Measured properties

Experiments find that Na2Mo2O7 (ceramic, β, at 8.415 GHz, sintered at 575 °C) has a static permittivity of 12.9.